Experiments find that Zn2Ho8(SiO4)6O2 (P63/m) has a density of 6560 kg/m³.
Experiment gives Sb (polycrystal, 800 K) a density of 6569 kg/m³.
Experiments find that Nb has a density of 8553 kg/m³.
Experiment gives Pt0.826Rh0.174 (10 wt% Rh) a density of 19970 kg/m³.
Experiment gives Pt0.8481Ir0.1519 (293 K) a density of 21620 kg/m³.
Experiments find that Cu (298 K) has a density of 8958 kg/m³.
Experiments find that UO2 has a density of 11000 kg/m³.
Experiments find that Y2Ti2O7 (Fd-3m) has a density of 5030 kg/m³.
Experiment gives Mg1.854Fe0.144SiO4 (Pnma, olivine) a density of 3311 kg/m³.
Experiments find that Au0.7877Cu0.2123 (293 K) has a density of 17520 kg/m³.
Experiment gives La (polycrystal, 100 K) a density of 6200 kg/m³.
Experiment gives Nd2Ti2O7 (P21/m) a density of 5850 kg/m³.